Experimental results

Researchers measured CdSe (for Cd, 973 to 1273 K) and found that its activation energy of diffusion is 1.5 eV. Researchers measured PbSe (for Pb, 773 to 1073 K) and found that its activation energy of diffusion is 0.827 eV.